According to lab measurements, SrTiO3 ((001) face, Nb-doped n-type substrate, paramagnetic SrRuO3 film, with SrRuO3, 300 K) has a Schottky barrier for electrons of 1.13 eV. In the laboratory, Si (n-type, etched surface, with Al) shows a Schottky barrier for electrons of 0.5 eV. According to lab measurements, Si (lightly doped n-type, with W) has a Schottky barrier for electrons of 0.65 eV. According to lab measurements, SiC (F-43m, film, (100) face, 3C, grown on Si, with Co) has a Schottky barrier for electrons of 0.69 eV.